Values from experiment

- KOH: heat of fusion (measured) 7.9 kJ/mol
- LiH (under hydrogen pressure): heat of fusion (measured) 21.92 kJ/mol